composition	monoclinic angle β (measured) [°]
(NH4)2Zn(SO4)2(H2O)6 (H4_4 ((NH4)2Mg(SO4)2(H2O)6 type))	107
Al13Co4 (τ2-Al13Co4 (monoclinic))	108
TlPb58As97S204 (dekatriasartorite)	78
CaMg2Al4SiO10(OH)2 (clintonite-1M, 298 K)	100
CaMnF5 (CaCrF5 type)	116
Rb2FeGe3S8 (monoclinic)	96
AgNbO3 (monoclinic perovskite)	91
Cu2Pd3Se4 (jaguéite, monoclinic)	115
Ni3(AsO4)2(H2O)8 (annabergite)	105
Na5B2P3O13	115
MoO2Cl2(POCl3)	116
Li4MgGe2S7 (monoclinic)	95
CaSO4(H2O)2 (gypsum, approximate)	127
Cd3(P3O9)2(H2O)10	108
Na0.1K8.6Ba0.04Al9.3Si26.8O72(H2O)19.6 (K-heulandite)	116
NH4SCN	98
Rh(PO3)3 (C form)	98
Ba19In9N9 (monoclinic)	97
CaCO3(H2O)6 (ikaite)	110
Pb3CuO2(OH)2Cl2 (chloroxiphite)	98
Lu(NO3)3(H2O)3	102
Dy2(SO4)3(H2O)8	102
BaYYbF8	100
Cs11O3Rb2 (I, Rb/Cs ratio not determined analytically, 223 K)	109